Bi2Pd is a metallic conductor, and has no forbidden gap. BiPdTe is metallic, so its forbidden gap is 0 eV.